Experimental results

## Au0.51Zn0.49 (β′ (ordered), for Zn, 701 to 923 K)
Experimental results
diffusion prefactor D0: 0.84 cm²/s

## Pb (chemical diffusion, 0-0.12 at.% Ag, for Ag, 493 to 558 K)
Experimental results
diffusion prefactor D0: 0.074 cm²/s